{"formula": "UCu5", "source": "lab-measured", "magnetic order": "antiferromagnetic"}